Values from experiment

composition, source, density [g/cm³]
"Ca3Fe2(SiO4)3 (andradite garnet, natural mineral, given as specific gravity)", experimental, 3.75
LiF (thermoluminescent phosphor), experimental, 2.64
Mg(OH)2 (printed as relative density), experimental, 2.4
"KMnF3 (Pm-3m, perovskite, 298 K)", experimental, 3.409